{"formula": "MgSiO3 (perovskite, isothermal, 298 K)", "source": "experimental", "bulk modulus [GPa]": 261}
{"formula": "Tl (298 K)", "source": "experimental", "bulk modulus [GPa]": 37}